Measured properties

As measured, ZnO (P63mc, film, wurtzite, weak defect-related ferromagnetic signal, dominant paramagnetic part subtracted, 298 K) is found to have a saturation magnetisation of 0.0005 T.
Eu0.6Y2.4Fe3.85Ga1.15O12 (Ia-3d, film, garnet, LPE epitaxial film on {111} Gd3Ga5O12) was studied experimentally, and its saturation magnetisation equals 0.028 T.
Y1.4Gd0.6Tm1.0Fe4.2Ga0.8O12 (Ia-3d, film, garnet, epitaxial on gadolinium gallium garnet, Ne-implanted) was studied experimentally, and its saturation magnetisation equals 0.023 T.
TmFeO3 (orthorhombic distorted perovskite, weak ferromagnetism of canted antiferromagnet, along c) was studied experimentally, and its saturation magnetisation equals 0.014 T.
As measured, NiMnSb (Heusler) is found to have a saturation magnetisation of 0.89 T.
As measured, Mn2Ga (I4/mmm, film, D0_22, on SrTiO3 (001), 300 K) is found to have a saturation magnetisation of 0.54 T.
As measured, NiFe2O4 (Fd-3m, spinel, 0 K) is found to have a saturation magnetisation of 0.38 T.
As measured, RbNiF3 is found to have a saturation magnetisation of 0.12 T.
As measured, Fe0.662Co0.338 (35 wt% Co, very strong field, 298 K) is found to have a saturation magnetisation of 2.5 T.
Y3Fe5O12 (ceramic, 0.2% Ca added) was studied experimentally, and its saturation magnetisation equals 0.17 T.
As measured, Fe (Im-3m, bcc) is found to have a saturation magnetisation of 2.1 T.
As measured, BaNiFe17O27 (P63/mmc, W-type, 293 K) is found to have a saturation magnetisation of 0.34 T.
As measured, ZnFe2O4 (film, spinel, sputtered, annealed 500 C in air, nanocrystalline, residual cation disorder, field in plane) is found to have a saturation magnetisation of 0.088 T.
As measured, Fe (soft iron, 99.9% purity) is found to have a saturation magnetisation of 2.1 T.
Fe0.879Si0.121 (polycrystal, Fe-6.5 wt% Si, rapidly quenched ribbon) was studied experimentally, and its saturation magnetisation equals 1.8 T.
Ni0.5Zn0.5Al0.8Fe1.2O4 was studied experimentally, and its saturation magnetisation equals 0.14 T.
As measured, HfO2 (film, approximate, defect-induced, 220 nm film on YSZ, field in plane, 300 K) is found to have a saturation magnetisation of 0.038 T.
CoFe2O4 (spinel, 298 K) was studied experimentally, and its saturation magnetisation equals 0.56 T.
As measured, Y1.29Ca0.75Sm0.4Lu0.56Fe4.25Ge0.75O12 (Ia-3d, film, garnet, epitaxial film, 0.63 um thick) is found to have a saturation magnetisation of 0.043 T.
Ca2.8Bi0.2Fe3.35Ge0.5V1.15O12 (garnet) was studied experimentally, and its saturation magnetisation equals 0.075 T.
As measured, Fe0.613Co0.387 (saturation induction Bs, approximate, 40 wt% Co) is found to have a saturation magnetisation of 2.4 T.
As measured, Sm2Fe17N3 (nitrogen content given as 2.5 to 3 per formula unit, 298 K) is found to have a saturation magnetisation of 1.6 T.
SrFe12O19 (magnetoplumbite (M-type)) was studied experimentally, and its saturation magnetisation equals 0.48 T.
(MnO)0.055(MgO)0.5(Fe2O3)0.444 (ceramic, sintered sphere, extrapolated to infinite field, 77 K) was studied experimentally, and its saturation magnetisation equals 0.34 T.
As measured, Mg0.8Zn0.2Mn0.11Fe1.36O4 (ceramic, 298 K) is found to have a saturation magnetisation of 0.28 T.
BaZn2Fe16O27 (W-type hexaferrite, 300 K) was studied experimentally, and its saturation magnetisation equals 0.53 T.
As measured, Sm2Fe17C is found to have a saturation magnetisation of 1.4 T.
MnFe2O4 (polycrystal) was studied experimentally, and its saturation magnetisation equals 0.48 T.
As measured, Fe80B10Zr10 (amorphous) is found to have a saturation magnetisation of 0.75 T.
As measured, BaSc0.4Fe11.6O19 (film, magnetoplumbite, 2.2 um thick) is found to have a saturation magnetisation of 0.37 T.
As measured, Y2Co17 (spontaneous magnetic polarisation Js, 298 K) is found to have a saturation magnetisation of 1.2 T.
As measured, NiFe2O4 (bulk value) is found to have a saturation magnetisation of 0.34 T.